Task: give the experimental result for SiC (α, along a).
Answer: linear thermal expansion coefficient 4.3 10⁻⁶/K

Q: What linear thermal expansion coefficient has been measured for HgTe (film, 6 um epilayer on CdTe, out-of-plane, mean of cooling and heating, along [100], 298 K)?
A: 4.7 10⁻⁶/K.

Task: give the experimental result for Al2TiO5 (along c).
Answer: linear thermal expansion coefficient -2.7 10⁻⁶/K

Q: What linear thermal expansion coefficient has been measured for SiC?
A: 4.5 10⁻⁶/K.

Q: What linear thermal expansion coefficient has been measured for Ca2SiO4 (β, 298 to 1273 K)?
A: 14 10⁻⁶/K.

Q: What linear thermal expansion coefficient has been measured for Ti2CS (Ti4C2S2 type, along c, 298 to 1222 K)?
A: 8.8 10⁻⁶/K.

Q: What linear thermal expansion coefficient has been measured for TaB2 (P6/mmm, AlB2 type, 298 K)?
A: 5.1 10⁻⁶/K.

Task: give the experimental result for Al (EC grade conductor aluminum).
Answer: linear thermal expansion coefficient 23 10⁻⁶/K

Q: What linear thermal expansion coefficient has been measured for Pu (298 K)?
A: 47 10⁻⁶/K.

Task: give the experimental result for CuBr (F-43m, sphalerite, 300 K).
Answer: linear thermal expansion coefficient 15 10⁻⁶/K

Task: give the experimental result for Mn3Cu0.4Ge0.6N (polycrystal, antiperovskite, maximum magnitude, near Neel temperature, 250 to 290 K).
Answer: linear thermal expansion coefficient -65 10⁻⁶/K

Task: give the experimental result for CeO2 (293 to 1500 K).
Answer: linear thermal expansion coefficient 13 10⁻⁶/K

Q: What linear thermal expansion coefficient has been measured for TiN (298 to 573 K)?
A: 9.5 10⁻⁶/K.

Q: What linear thermal expansion coefficient has been measured for Fe (chemically pure, 273 to 373 K)?
A: 12 10⁻⁶/K.

Q: What linear thermal expansion coefficient has been measured for Al (commercially pure)?
A: 24 10⁻⁶/K.

Task: give the experimental result for Al2O3 (sapphire).
Answer: linear thermal expansion coefficient 7.3 10⁻⁶/K

Task: give the experimental result for La1.4Nd0.6Zr2O7 (1273 K).
Answer: linear thermal expansion coefficient 8.7 10⁻⁶/K

Q: What linear thermal expansion coefficient has been measured for Cu (99.9% purity, 293 to 373 K)?
A: 16 10⁻⁶/K.

Task: give the experimental result for Pt (100 K).
Answer: linear thermal expansion coefficient 6.8 10⁻⁶/K

Task: give the experimental result for MgO (ceramic, periclase, mean, sintered, fairly high purity, 273 to 573 K).
Answer: linear thermal expansion coefficient 12 10⁻⁶/K

Q: What linear thermal expansion coefficient has been measured for Al2O3 (ceramic, typical structural ceramic, 293 to 673 K)?
A: 7.5 10⁻⁶/K.

Task: give the experimental result for ZrC (mean from room temperature to an upper limit between 540 and 980 C).
Answer: linear thermal expansion coefficient 6.7 10⁻⁶/K

Task: give the experimental result for Al2O3 (along c, 273 to 700 K).
Answer: linear thermal expansion coefficient 7.7 10⁻⁶/K

Q: What linear thermal expansion coefficient has been measured for W (293 to 2273 K)?
A: 5.4 10⁻⁶/K.